Measured properties

[experimental] NaPO3 (amorphous, glass, below glass transition, heated at 5 K/min): linear thermal expansion coefficient = 24 10⁻⁶/K
[experimental] Al2O3 (ceramic, 99.5% purity, 313 to 673 K): linear thermal expansion coefficient = 7.2 10⁻⁶/K
[experimental] YBa2Cu3O6.95 (along b, 150 to 300 K): linear thermal expansion coefficient = 9.2 10⁻⁶/K
[experimental] AgBr (cubic, 75 K): linear thermal expansion coefficient = 19.8 10⁻⁶/K